Laboratory data

As measured, AgGaGe9Se20 (orthorhombic) is found to have a band gap of 2.14 eV.

As measured, Si (0 K value from temperature fit, 0 K) is found to have a band gap of 1.17 eV.

As measured, GaSb (direct, magnetoabsorption, 4 K) is found to have a band gap of 0.81 eV.

As measured, Cu2O (300 K) is found to have a band gap of 2.0 eV.

MgTe (F-43m, zincblende, direct, low temperature) was studied experimentally, and its band gap equals 3.4 eV.

GaInP2 (CuPt-ordered, approximate, spontaneously ordered sample, 298 K) was studied experimentally, and its band gap equals 1.8 eV.

As measured, CuCl (cubic (Td), direct) is found to have a band gap of 3.4 eV.

As measured, Ru2Ge3 (HT, thermal gap) is found to have a band gap of 0.34 eV.